| composition | refractive index, measured |
|---|---|
| ScOH(NO3)2(H2O)3 (at 589 nm, least principal value) | 1.464 |
| (NH4)6MnMo9O32(H2O)8 (along c) | 1.819 |